composition, source, birefringence
"Ca2Mg5Si8O22(OH)2 (at 589 nm, tremolite, natural, about 5 wt% pargasite silicate)", experimental, 0.0248
"AlO(OH) (at 589 nm, diaspore, gamma minus alpha)", experimental, 0.048